Measured properties

[experimental] MgO (whisker, from specific gravity): density = 3.6 g/cm³
[experimental] PbCl2 (Pnma, cotunnite, calculated from X-ray cell): density = 5.88 g/cm³
[experimental] W (fibre or wire): density = 19.3 g/cm³
[experimental] LiVO2: density = 4.4 g/cm³
[experimental] Bi (printed as specific gravity): density = 9.78 g/cm³
[experimental] TaN (hexagonal): density = 14.1 g/cm³
[experimental] Ag2S (acanthite, specific gravity of natural mineral): density = 7.3 g/cm³
[experimental] TiCl2 (printed as relative density, 298 K): density = 3.13 g/cm³